Reported measurements

- GaI3: heat of fusion (experimental) 16.3 kJ/mol
- LiOH: heat of fusion (experimental) 20.88 kJ/mol
- PbCl2: heat of fusion (experimental) 21.88 kJ/mol
- K2Si4O9: heat of fusion (experimental) 48.97 kJ/mol
- AgNO3 (hexagonal): heat of fusion (experimental) 11.7 kJ/mol
- Ho (β): heat of fusion (experimental) 12.17 kJ/mol
- Pd (Fm-3m, fcc): heat of fusion (experimental) 16.736 kJ/mol
- CO (solid): heat of fusion (experimental) 0.84 kJ/mol
- HgCl2: heat of fusion (experimental) 19 kJ/mol
- CaTiSiO5 (sphene): heat of fusion (experimental) 123.8 kJ/mol
- Th: heat of fusion (experimental) 13.82 kJ/mol
- GeH4 (I): heat of fusion (experimental) 0.8367 kJ/mol